compound & method & melting point [K] \\
\hline
CuFeO2 & experiment & 1470 \\
Ta (Im-3m, bcc) & experiment & 3270 \\